Values from experiment

When ErSb (1.5 K) is measured, the magnetic order is antiferromagnetic.
When CeNi8CoGe4 (I4/mcm, polycrystal, LaFe9Si4 type) is measured, the magnetic order is antiferromagnetic.
Researchers measured Ho2O3 and found that its magnetic order is antiferromagnetic.
When Eu3Fe5O12 (Ia-3d, garnet) is measured, the magnetic order is ferrimagnetic.
When Cu2MnAl (atomically ordered (superlattice) state) is measured, the magnetic order is ferromagnetic.
Researchers measured VF3 and found that its magnetic order is antiferromagnetic.
When TbMn2O5 (incommensurate below 24 K) is measured, the magnetic order is antiferromagnetic.
When CeTl3 is measured, the magnetic order is antiferromagnetic.
When Mn3CuN (perovskite) is measured, the magnetic order is ferromagnetic.
Researchers measured Fe2O3 (α, below Morin transition at 260 K) and found that its magnetic order is antiferromagnetic.
Researchers measured NpP (Fm-3m, polycrystal, NaCl structure) and found that its magnetic order is antiferromagnetic.
Researchers measured Sm2Ir2O7 (Fd-3m, pyrochlore) and found that its magnetic order is antiferromagnetic.
When Fe2TiO4 (ulvospinel, inverse spinel, weak ferromagnetism below ordering temperature) is measured, the magnetic order is antiferromagnetic.
When Na5Cr3F14 (α) is measured, the magnetic order is ferrimagnetic.
Researchers measured Sr2ScO3CoAs (P4/nmm) and found that its magnetic order is ferromagnetic.
When K1.5Rb0.5AgF4 (layered perovskite) is measured, the magnetic order is ferromagnetic.
When NpN (Fm-3m, NaCl type) is measured, the magnetic order is ferromagnetic.
When NaVSi2O6 (monoclinic pyroxene) is measured, the magnetic order is antiferromagnetic.
Researchers measured Ba2Zn2Fe12O22 (Y-type planar hexaferrite) and found that its magnetic order is ferrimagnetic.
Researchers measured PrVO3 (P21/c, monoclinic P21/b, C-type V order with polarised Pr sublattice) and found that its magnetic order is ferrimagnetic.
Researchers measured Co2FeGe (film, sputtered, atomically disordered, slightly off-stoichiometric, 298 K) and found that its magnetic order is ferromagnetic.
Researchers measured Ce0.5Cu3Ti4O12 (G-type) and found that its magnetic order is antiferromagnetic.
Researchers measured Gd2.7La0.3Fe5O12 (Ia-3d, garnet) and found that its magnetic order is ferrimagnetic.
When FeRh (becomes ferromagnetic at a composition-dependent temperature) is measured, the magnetic order is antiferromagnetic.